compound	piezoelectric coefficient d33 (experimental) [pC/N]
BaTiO3 (ceramic, commercial ceramic, 298 K)	160
Bi0.78Ba0.22Fe0.68Zn0.05Ti0.27O3 (ceramic, perovskite, poled, furnace-cooled, 298 K)	0.7
AlN	4.5
Bi0.475Na0.475Ba0.05TiO3 (along [111])	90